Experimental results

In the laboratory, Pb0.99Mo0.01Zr0.57Ti0.42O3 (ceramic, sintered in oxygen, poled at 4 MV/m) shows a piezoelectric coefficient d33 of 131 pC/N.
According to lab measurements, GaN (P63mc, wurtzite) has a piezoelectric coefficient d33 of 3.1 pC/N.
According to lab measurements, Bi0.47Na0.47Ba0.06TiO3 (ceramic, 001-textured 87%, Bi0.5Na0.5TiO3 template) has a piezoelectric coefficient d33 of 299 pC/N.
In the laboratory, Pb(Mg0.3333Nb0.6667)0.7Ti0.3O3 (after DC poling, along plate thickness) shows a piezoelectric coefficient d33 of 1780 pC/N.
In the laboratory, Sc0.1Al0.9N (film, magnetron sputtered film) shows a piezoelectric coefficient d33 of 8.1 pC/N.
In the laboratory, (Pb(Mg0.3333Nb0.6667)O3)0.68(PbTiO3)0.32 (ceramic, <001> textured ceramic, templated grain growth, approximate value, along [001]) shows a piezoelectric coefficient d33 of 1200 pC/N.
In the laboratory, ZnO (film, c-axis oriented sputtered film, 300 K) shows a piezoelectric coefficient d33 of 14.4 pC/N.
In the laboratory, Ba0.85Ca0.15Ti0.9Zr0.1O3 shows a piezoelectric coefficient d33 of 572 pC/N.
In the laboratory, ZnO (P63mc, wurtzite) shows a piezoelectric coefficient d33 of 12.5 pC/N.
In the laboratory, (K0.5Na0.5NbO3)0.91(AgSbO3)0.09 (0.75 mol% MnO2 added) shows a piezoelectric coefficient d33 of 216 pC/N.
In the laboratory, BaTiO3 (ceramic, poled, thickness mode) shows a piezoelectric coefficient d33 of 190 pC/N.
According to lab measurements, PbMg0.2333Nb0.4667Ti0.3O3 (<001> oriented, poled commercial crystal, along [001]) has a piezoelectric coefficient d33 of 1500 pC/N.
In the laboratory, Na0.5Bi4.5Ti4O15 (ceramic, bismuth layer structure, m = 4, unoriented, ordinarily fired, 0.1 wt% MnCO3 added) shows a piezoelectric coefficient d33 of 15.6 pC/N.
In the laboratory, Na0.76K0.04Ba0.2Nb0.8Ti0.2O3 (ceramic) shows a piezoelectric coefficient d33 of 34 pC/N.
In the laboratory, PbTiO3 shows a piezoelectric coefficient d33 of 47 pC/N.
According to lab measurements, SrBi2Nb2O9 (ceramic) has a piezoelectric coefficient d33 of 27 pC/N.
According to lab measurements, Pb(Zn0.2933Nb0.5867Ti0.12)O3 (tetragonal perovskite, poled along measurement direction, along [001]) has a piezoelectric coefficient d33 of 500 pC/N.
According to lab measurements, MoSSe (monolayer, Janus monolayer, approximate, effective out-of-plane, along c) has a piezoelectric coefficient d33 of 0.1 pC/N.
In the laboratory, (BiFeO3)0.71(BaTiO3)0.29 (ceramic, with 1.2% MnO2 added) shows a piezoelectric coefficient d33 of 169 pC/N.
In the laboratory, PbZr0.45Ti0.55O3 (film, tetragonal, approximate effective value, substrate-clamped (111)-oriented film, 700 kV/m measuring field, includes domain-wall contribution, along [111]) shows a piezoelectric coefficient d33 of 100 pC/N.
According to lab measurements, K0.47Na0.53NbO3 (poled along [001]C, high-field effective value, along [001], 298 K) has a piezoelectric coefficient d33 of 401 pC/N.
In the laboratory, (Pb0.70Ba0.30)Nb2O6 (ceramic) shows a piezoelectric coefficient d33 of 100 pC/N.
In the laboratory, K0.4675Na0.4675Li0.065NbO3 (ceramic) shows a piezoelectric coefficient d33 of 250 pC/N.
In the laboratory, Na0.5K0.5NbO3 shows a piezoelectric coefficient d33 of 160 pC/N.
According to lab measurements, Ba0.99Bi0.005Na0.005TiO3 (ceramic) has a piezoelectric coefficient d33 of 32 pC/N.
In the laboratory, PbMg0.1933Nb0.3867Ti0.42O3 (tetragonal perovskite, single-domain, 298 K) shows a piezoelectric coefficient d33 of 260 pC/N.
According to lab measurements, PbMg0.2167Nb0.4333Ti0.35O3 (ceramic, poled, approximate, morphotropic phase boundary) has a piezoelectric coefficient d33 of 900 pC/N.
According to lab measurements, K0.49Na0.5Bi0.01Nb0.98Ti0.02O3 (ceramic, KNN with 2% BNT, morphotropic composition) has a piezoelectric coefficient d33 of 195 pC/N.
According to lab measurements, Ba0.85Ca0.15Ti0.9Zr0.1O3 (ceramic, poled ceramic) has a piezoelectric coefficient d33 of 423 pC/N.
In the laboratory, SbSI (292 K) shows a piezoelectric coefficient d33 of 4000 pC/N.
In the laboratory, Na0.45Bi0.475K0.025Ba0.05TiO3 (ceramic, poled ceramic, 298 K) shows a piezoelectric coefficient d33 of 213 pC/N.
In the laboratory, LiNbO3 (trigonal (3m)) shows a piezoelectric coefficient d33 of 6 pC/N.